composition & method & Young's modulus [GPa] \\
\hline
Ni (polycrystal, soft nickel, 298 K) & experiment & 199 \\
Co0.4849Al0.5151 (Pm-3m, B2, dynamic modulus, 998 K) & experiment & 232 \\
Al (polycrystal, Hill average of single-crystal elastic constants, 298 K) & experiment & 70 \\
Mg (polycrystal, microcrystalline, 298 K) & experiment & 44 \\
Pt (Fm-3m, fcc) & experiment & 168 \\
AlCu (body-centred orthorhombic) & experiment & 138 \\
Cu (polycrystal, drawn, 98.82% Cu) & experiment & 123 \\
SiC (1773 K) & experiment & 441 \\
Au (along [111]) & experiment & 117 \\
La (polycrystal, 298 K) & experiment & 39 \\
AlN (ceramic, sintered substrate with a few % sintering aid) & experiment & 280 \\
Fe (Im-3m, polycrystal, α (bcc)) & experiment & 212 \\
Zr3Al3C5 (ceramic) & experiment & 374 \\
Pb (cubic, 298 K) & experiment & 23 \\
CuCoNiCrAl0.5Fe (polycrystal, fcc, as-cast) & experiment & 114 \\
SiC (ceramic, engineering ceramic, density 3.1 g/cm3) & experiment & 400 \\
Ni (polycrystal) & experiment & 202 \\
Au (unannealed, 283 K) & experiment & 84 \\
Ge & experiment & 130 \\
Si3N4 (microscale structure) & experiment & 255 \\
Pb (polycrystal, typical value, 298 K) & experiment & 15 \\
Zn & experiment & 97 \\
Al2O3 (ceramic, 1273 K) & experiment & 324 \\
ZnSe (polycrystal, vapor deposited, 298 K) & experiment & 70 \\